Measured properties

Task: give the experimental result for Te (hexagonal, E'' mode, LO component).
Answer: highest zone-centre phonon 4.26 THz

Q: What highest zone-centre phonon has been measured for GaP (F-43m, zinc blende, LO, 298 K)?
A: 12.06 THz.